formula	melting point (lab-measured) [°C]
Sr10(PO4)6(OH)2 (apatite)	1670
P (amorphous, red)	597
U (approximate)	1133
W2C (approximate)	2800
Nb2O5 (approximate)	1460
NbO	1937
SnI4 (Pa-3, cubic)	145
Pt0.798Ir0.202 (20% Ir, taken as weight percent)	1815
PbGeS3	593
CeBr3	735
Ba2.67La0.33Sn0.67Sb2.33Se8 (orthorhombic)	697
NH4N(NO2)2 (solid)	90
Ca3CeF9	1365
GeI4	146
Al6Si2O13 (mullite, incongruent, peritectic decomposition)	1890
Be	1275
Hg2SnSe4 (incongruent)	580
CdPr2S4 (I-43d, Th3P4 type)	1500
CdSe (maximum melting point, under own vapour pressure)	1239
Cu6Sn5	415
Ge2S3	728
LiBH4	284
Ca(PO3)2 (tetragonal)	975
LiNbO3 (approximate)	1260